Measured properties

Researchers measured Po (standard enthalpy of atomisation) and found that its cohesive energy is 144 kJ/mol. Researchers measured Sc (heat of atomization) and found that its cohesive energy is 390 kJ/mol. Researchers measured Li (standard enthalpy of atomisation at 298 K, 298 K) and found that its cohesive energy is 159.37 kJ/mol. Researchers measured Zr (sublimation enthalpy to atoms at 298 K, 298 K) and found that its cohesive energy is 608.8 kJ/mol. When Fe (heat of atomization at 298 K, 298 K) is measured, the cohesive energy is 405 kJ/mol. When Na (standard atomization enthalpy) is measured, the cohesive energy is 109 kJ/mol. When Rb is measured, the cohesive energy is 80.9 kJ/mol. Researchers measured Sc (enthalpy of atomization at 25 °C, 298 K) and found that its cohesive energy is 376 kJ/mol. Researchers measured Sb (atomization enthalpy at 298 K, not 0 K, 298 K) and found that its cohesive energy is 264.4 kJ/mol. Researchers measured Al (enthalpy of atomization from standard state, 298 K) and found that its cohesive energy is 326 kJ/mol. When Si (Fd-3m, diamond, heat of atomization) is measured, the cohesive energy is 452 kJ/mol. When SiO2 (α-quartz, atomisation enthalpy at 25 °C, 298 K) is measured, the cohesive energy is 1857 kJ/mol. When W (enthalpy of atomization at 298 K, 298 K) is measured, the cohesive energy is 844 kJ/mol. When Au (enthalpy of atomisation at 298 K, from standard state, 298 K) is measured, the cohesive energy is 368.2 kJ/mol. When Ag (Fm-3m, fcc, standard enthalpy of atomisation, 298 K) is measured, the cohesive energy is 284.6 kJ/mol. Researchers measured Cr (sublimation energy at 298 K, 298 K) and found that its cohesive energy is 397 kJ/mol.